Values from experiment

| composition | activation energy of diffusion [eV], lab-measured |
|---|---|
| V (Im-3m, bcc, for C) | 1.1834 |
| Au (Fm-3m, fcc, self-diffusion, sum of vacancy formation and migration energies, for Au) | 1.73 |
| Si (positive-vacancy component, scales with p/ni, for Tl) | 4.26 |
| Ge (for Bi) | 2.4 |
| Li2SO4 (fcc, high-temperature phase, for Li) | 0.34 |
| Ta (bcc, dilute limit, lowest of three temperature ranges, for H) | 0.042 |
| Nb (Im-3m, bcc, for N) | 1.5754 |
| Ti (Im-3m, β, below about 1200 C, for V) | 1.5047 |
| W (for H) | 0.39 |
| SiO2 (amorphous, isotope 22Ne, for Ne, 673 to 1473 K) | 0.49 |
| Si (for Sb) | 3.91 |
| Si (for Sb) | 3.94 |
| BeO (P63mc, wurtzite, for O, 1573 to 1973 K) | 2.97 |
| ZnSe (for Cr) | 2.31 |
| Al (for Al) | 1.4744 |
| Fe (alpha (bcc), for C) | 0.82914 |